## ZnO (at 20800 nm, reststrahlen peak maximum, 298 K)
Experimental results
reflectance: 90 %

## PbTeCl2 (at 400 nm, kolarite, R1, minimum)
Experimental results
reflectance: 25 %

## Fe (at 500 nm)
Experimental results
reflectance: 54.4 %

## HgSe (F-43m, at 400 nm, tiemannite)
Experimental results
reflectance: 33.4 %